Measured properties

| formula | activation energy of diffusion [kcal/mol], lab-measured |
|---|---|
| Au0.5Zn0.5 (β′ (ordered), for Zn, 701 to 923 K) | 35 |
| Ti (polycrystal, β, first of two Arrhenius terms, for Mn, 1173 to 1873 K) | 34 |